Experiment gives CaSO4(H2O)2 (gypsum, average P-wave velocity of mineral) a longitudinal speed of sound of 5200 m/s.
Experiments find that C (Fd-3m, diamond, average value) has a longitudinal speed of sound of 18000 m/s.
Experiment gives Ru (polycrystal, 293 K) a longitudinal speed of sound of 6728 m/s.
Experiments find that B4C (R-3m, rhombohedral, nominally B4C, 300 K) has a longitudinal speed of sound of 13800 m/s.
Experiment gives Ru (close-packed hexagonal) a longitudinal speed of sound of 6534 m/s.
Experiment gives W (bcc) a longitudinal speed of sound of 5174 m/s.
Experiment gives Bi (polycrystal) a longitudinal speed of sound of 2200 m/s.
Experiment gives CoSb3 a longitudinal speed of sound of 4623 m/s.